Laboratory data

Q: What diffusion coefficient has been measured for Pb (chemical diffusion, 0-1 at.% In, for In, 558 K)?
A: 2.3e-10 cm²/s.